The band gap is 2.3 eV in CdSc2S4, against 1.35 eV in WS2.